Reported measurements

Researchers measured Ag (Fm-3m, fcc, 293 K) and found that its Young's modulus is 76 GPa.
Researchers measured Al2O3 (polycrystal, α, slurry-spun continuous fiber) and found that its Young's modulus is 390 GPa.
Researchers measured Ti2SC (polycrystal, hot-pressed, about 6 vol% anatase impurity) and found that its Young's modulus is 316 GPa.
When SiO2 (amorphous, 300 K) is measured, the Young's modulus is 73 GPa.
When Si3N4 (ceramic, substrate ceramic, bend modulus) is measured, the Young's modulus is 318 GPa.
When B4C (whiskers, along whisker axis) is measured, the Young's modulus is 483 GPa.
Researchers measured Sb (rhombohedral) and found that its Young's modulus is 78 GPa.
When Mg (polycrystal) is measured, the Young's modulus is 45 GPa.